Experimental results

| composition | thermal conductivity [W/(m K)], experimental |
|---|---|
| Al2O3 (ceramic, 99.5% pure, 673 K) | 12.1 |
| TiSi (293 K) | 16.8 |
| Al2O3 (ceramic, α, sintered, 973 K) | 8 |
| GdTa3O9 (1073 K) | 1.8 |
| MgO (100 K) | 270 |
| Ti | 22.065 |
| Au | 297.7 |
| SiO2 (amorphous, film, sputtered, about 1000 nm thick, 2220 kg/m3, 300 K) | 1 |
| UO2 (unirradiated, 811 K) | 3.81 |
| Cr2B (293 K) | 10.9 |
| SiO2 (amorphous, before irradiation, 293 K) | 1.46 |
| SiC (ceramic, sintered with Al2O3 additive, 298 K) | 81 |
| Pt (1500 K) | 90 |
| FeCr2O4 (chromite, average of literature measurements, mostly 20-35 C, 298 K) | 2.4 |
| Al (approximate value, 298 K) | 237 |
| CaO (373 K) | 15.48 |
| Pt (polycrystal, annealed, 523 K) | 72 |
| Al2O3 (ceramic, 100% alumina, no glass binder) | 31 |
| Mo (Im-3m, bcc, 298 K) | 147 |
| Cu13.5Sb4S13 (I-43m, tetrahedrite, lattice part, 723 K) | 0.25 |
| Pd0.4Ag0.6 (273 K) | 48.1 |
| W (300 K) | 173.9 |
| KAl3Si3O10(OH)2 (muscovite, 293 K) | 2.28 |
| Co0.8Ni0.2Sb3 (polycrystal, skutterudite, approximate, ball milled and hot pressed, fully dense, 300 K) | 4.1 |